Experiment gives In2Mo6Te6 (hexagonal chain compound, mean of two in-plane distances, spread 0.03 A, for Mo-Te) a bond length of 2.76 Å.
Experiment gives Mg(PO2Cl2)2(POCl3)2 (P-1, P(1)-Cl(3), POCl3 group, for P-Cl) a bond length of 1.948 Å.
Experiment gives K2SeO4 (Pnma, β-K2SO4 type, normal phase, average over 9 O around K(2), for K-O, 298 K) a bond length of 2.93 Å.
Experiments find that Al2O3 (three shorter bonds of six, for Al-O) has a bond length of 1.86 Å.
Experiment gives TaS3 (P21/m, monoclinic, Ta I-S(6), cap, for Ta-S) a bond length of 2.566 Å.
Experiment gives CoHg(SCN)4 (tetragonal, for Hg-S) a bond length of 2.5 Å.
Experiment gives WO2 (monoclinic distorted rutile (MoO2 type), short metal-metal distance in doublet, for W-W) a bond length of 2.49 Å.
Experiment gives CoP3 (Im-3, skutterudite, for Co-P) a bond length of 2.222 Å.